Laboratory data

Experiment gives TlCl0.7Br0.3 a shear modulus of 9 GPa.